Measured properties

NaF (Fm-3m, (100) face, rock-salt, bulk value) by measurement -> microindentation hardness 65 kgf/mm²
BaB6 (load 30 g) by measurement -> microindentation hardness 3000 kgf/mm²
Hf (60 g load, iodide-process metal) by measurement -> microindentation hardness 206 kgf/mm²
ZnO by measurement -> microindentation hardness 184 kgf/mm²
Mo2C by measurement -> microindentation hardness 1800 kgf/mm²
HfN (Fm-3m, B1) by measurement -> microindentation hardness 1600 kgf/mm²
KCl0.62Br0.38 by measurement -> microindentation hardness 24.7 kgf/mm²
W by measurement -> microindentation hardness 340 kgf/mm²